[experimental] Ge (interstitial component, for Ag, 973 to 1173 K): diffusion prefactor D0 = 0.044 cm²/s
[experimental] Cu0.98Al0.02 (chemical interdiffusion, for Al, 973 to 1178 K): diffusion prefactor D0 = 0.023 cm²/s